Laboratory data

As measured, K6.8Si46 (298 K) is found to have a bulk modulus of 86 GPa. Rb (298 K) was studied experimentally, and its bulk modulus equals 2.7 GPa. Ni (fcc, commercial purity) was studied experimentally, and its bulk modulus equals 176 GPa. Co58Ta7B35 (amorphous) was studied experimentally, and its bulk modulus equals 216 GPa. SrO (Fm-3m, halite, isothermal, 298 K) was studied experimentally, and its bulk modulus equals 91 GPa. MnO (manganosite, adiabatic, 298 K) was studied experimentally, and its bulk modulus equals 149 GPa. MgSiO3 (ilmenite, isothermal) was studied experimentally, and its bulk modulus equals 212 GPa. YBa2Cu3O6.92 (adiabatic) was studied experimentally, and its bulk modulus equals 125 GPa. Cs (from single-crystal elastic constants, 78 K) was studied experimentally, and its bulk modulus equals 2.2 GPa. Cu (Fm-3m, fcc) was studied experimentally, and its bulk modulus equals 131 GPa. As measured, K0.7Na0.3AlSi3O8 (I4/m, hollandite-I, isothermal, K' fixed at 4, 300 K) is found to have a bulk modulus of 214 GPa. As measured, BaO (Fm-3m, halite, isothermal) is found to have a bulk modulus of 66 GPa. CaF2 (from single-crystal elastic constants, 693 K) was studied experimentally, and its bulk modulus equals 84 GPa. MgO (Fm-3m, NaCl type) was studied experimentally, and its bulk modulus equals 161 GPa. As measured, MgCO3 (isothermal, K' fixed at 4.0) is found to have a bulk modulus of 103 GPa. As measured, Mg3.5AlSi3.5O12 (garnet) is found to have a bulk modulus of 173 GPa.